As measured, LaAlO3 (at microwave frequency, approximate value for float-zone crystals) is found to have a static permittivity of 24.

Ca3Sr2Ta2TiO12 (ceramic, at 3.5 GHz) was studied experimentally, and its static permittivity equals 42.

As measured, K0.475Na0.475Li0.05NbO3 (at 1 kHz) is found to have a static permittivity of 259.

AlN (P63mc, wurtzite, along c) was studied experimentally, and its static permittivity equals 9.66.

As measured, BaTiO3 (ceramic, 1.0 wt% Yb additive, at 1 kHz, lower sintered density, 300 K) is found to have a static permittivity of 833.

As measured, KCl is found to have a static permittivity of 4.68.

As measured, Li2WO4 (ceramic, rhombohedral, microwave frequency) is found to have a static permittivity of 5.5.

Zr0.8Sn0.2TiO4 (ceramic, at 7 GHz) was studied experimentally, and its static permittivity equals 38.

Ba3ZnTa2O9 (ceramic, perovskite, microwave, sintered 1350 C, 120 h, density 7.73 g/cm3) was studied experimentally, and its static permittivity equals 29.5.

As measured, MgTiO3 (ceramic, microwave frequency (GHz)) is found to have a static permittivity of 17.

Pb(Zr0.7Ti0.3)O3 (film, 1 um film, 298 K) was studied experimentally, and its static permittivity equals 800.

Sr0.25Ba0.75Nb2O6 (unclamped (constant stress), along c, 298 K) was studied experimentally, and its static permittivity equals 250.

As measured, BaTiO3 (ceramic, undoped, alkoxy-derived, sintered at high temperature, 298 K) is found to have a static permittivity of 5000.

As measured, BaBi2Ta2O9 (made by combustion synthesis) is found to have a static permittivity of 49.

As measured, BaSnO3 (cubic perovskite) is found to have a static permittivity of 18.

Ta2O5 (film, 61 nm ECR-PECVD film on Si) was studied experimentally, and its static permittivity equals 25.